Band gap
- Ge2Sb2Te5: 0.5 eV
- Cd(InTe2)2: 1.15 eV